Experiments find that Au0.98Zn0.02 (disordered solid solution) has a resistivity of 3.95 μΩ cm.
Experiments find that TaB2 (300 K) has a resistivity of 32.5 μΩ cm.
Experiments find that Ca (conductivity, high purity, approximate, 300 K) has a resistivity of 3.16 μΩ cm.
Experiments find that Cu0.83Pd0.17 (disordered, phonon part only, 298 K) has a resistivity of 1.4 μΩ cm.